Laboratory data

formula, source, microindentation hardness [kgf/mm²]
LaS (cubic), experimental, 677
"Bi0.466Sb0.534 (polycrystal, equilibrium sample, composition converted from wt.%)", experimental, 101
ZrC (before irradiation), experimental, 2050
"Al98.31Cu0.8Mg0.19Mn0.39Si0.15Cr0.13Ti0.03 (polycrystal, solid solution, homogenized at 500 C and quenched)", experimental, 95